Reported measurements

| compound | reflectance [%], measured |
|---|---|
| Ta (film, at 644 nm, 298 K) | 59 |
| Al (film, at 600 nm, freshly evaporated mirror coating, normal incidence) | 91.1 |
| Cu (visible light) | 83 |
| HgS (at 400 nm, cinnabar, mean over grains, unpolarised light, polished ore section) | 31.1 |
| PbMoO4 (at 450 nm, wulfenite, in the basal plane) | 18.75 |
| Na (at 435 nm, computed from measured optical constants) | 94.8 |
| ZrSiO4 (at 22000 nm, zircon, natural crystal, along c) | 39.6 |
| Ag (at 357 nm, polished surface) | 75 |